Values from experiment

Q: What linear thermal expansion coefficient has been measured for Al2O3 (in the basal plane, 273 to 1000 K)?
A: 7.53 10⁻⁶/K.

Q: What linear thermal expansion coefficient has been measured for Zr (α, 100 K)?
A: 4 10⁻⁶/K.

Q: What linear thermal expansion coefficient has been measured for Al2O3 (substrate)?
A: 8.7 10⁻⁶/K.

Task: give the experimental result for Ni (polycrystal, cast and annealed, 99.4% Ni, 293 to 573 K).
Answer: linear thermal expansion coefficient 14.3 10⁻⁶/K

Task: give the experimental result for TiO2 (average coefficient, along c).
Answer: linear thermal expansion coefficient 8.3 10⁻⁶/K

Task: give the experimental result for FeBO3 (R-3c, powder, calcite type, along c, 673 to 873 K).
Answer: linear thermal expansion coefficient 8.2575 10⁻⁶/K

Task: give the experimental result for Ru (polycrystal, 623 K).
Answer: linear thermal expansion coefficient 8 10⁻⁶/K

Q: What linear thermal expansion coefficient has been measured for Zn (polycrystal, hot-rolled, along rolling direction, 0.08% Pb, 273 to 373 K)?
A: 32.4 10⁻⁶/K.

Q: What linear thermal expansion coefficient has been measured for Dy2O3 (300 to 1113 K)?
A: 8.3 10⁻⁶/K.

Q: What linear thermal expansion coefficient has been measured for SiC?
A: 5.7 10⁻⁶/K.

Q: What linear thermal expansion coefficient has been measured for Zn (633 K)?
A: 37.3 10⁻⁶/K.

Q: What linear thermal expansion coefficient has been measured for La0.98Ca0.02NbO4 (I41/a, tetragonal scheelite-type, average above the monoclinic-tetragonal transition; slightly oxygen-deficient (O4-delta))?
A: 8.3 10⁻⁶/K.